V2AsC is a metal (Eg = 0 eV). AsHfOs is a metal (Eg = 0 eV).